| formula | second-harmonic coefficient [pm/V], experimental |
|---|---|
| LiTaO3 (at 1058.2 nm, d31, relative to KDP d36) | -1.07 |
| AgGaSe2 (d36) | 33.731 |
| BaZnF4 (at 1060 nm, d33) | 0.035 |
| InSb (at 28000 nm, d14) | 580 |
| K3MoOS3Cl (at 1320 nm, orthorhombic, d15, magnitude; sign opposite to d33) | 0.93 |
| LiNbO3 (at 1064 nm, trigonal, d22, congruent) | 2.1 |
| LiNbO3 (at 1064 nm, d33, doped with 5% MgO) | 25 |
| PbNb4O11 (at 1064.2 nm, d31) | 7.4 |
| NH4H2PO4 (at 1064 nm, d36) | 0.47 |
| YCa4O(BO3)3 (d33) | -1.6 |
| PbNb4O11 (at 1064.2 nm, d31) | 6.5 |
| Nd0.05Y0.95Al3(BO3)4 (at 1318 nm, d11) | 1.42 |